According to lab measurements, Zr (P63/mmc, hcp, sublimation enthalpy at 298 K, 298 K) has a cohesive energy of 608.8 kJ/mol. According to lab measurements, AgF has a cohesive energy of 571 kJ/mol. According to lab measurements, Co (enthalpy of sublimation) has a cohesive energy of 424 kJ/mol. According to lab measurements, Pr (heat of sublimation at 298 K, 298 K) has a cohesive energy of 355.6 kJ/mol. According to lab measurements, Na (sublimation enthalpy to monatomic gas at 298 K, 298 K) has a cohesive energy of 107.5 kJ/mol. In the laboratory, Zn (enthalpy of atomisation) shows a cohesive energy of 130.4 kJ/mol. In the laboratory, Li (standard enthalpy of atomisation, 298 K) shows a cohesive energy of 161 kJ/mol. In the laboratory, Rb (standard enthalpy of atomisation at 298 K, 298 K) shows a cohesive energy of 82 kJ/mol. In the laboratory, Nd (enthalpy of formation of monatomic gas) shows a cohesive energy of 328 kJ/mol. According to lab measurements, C (standard sublimation enthalpy, 298 K) has a cohesive energy of 716.7 kJ/mol. In the laboratory, Nb (standard enthalpy of atomization) shows a cohesive energy of 733 kJ/mol. According to lab measurements, Zn (standard sublimation enthalpy, 298 K) has a cohesive energy of 130.4 kJ/mol. According to lab measurements, Y (enthalpy of atomization at 298 K, from standard state, 298 K) has a cohesive energy of 424.7 kJ/mol. According to lab measurements, La (enthalpy of atomisation) has a cohesive energy of 413 kJ/mol. According to lab measurements, Li (standard enthalpy of atomisation from standard state, not 0 K) has a cohesive energy of 161.5 kJ/mol. In the laboratory, Na (sublimation enthalpy to gaseous atoms) shows a cohesive energy of 109 kJ/mol.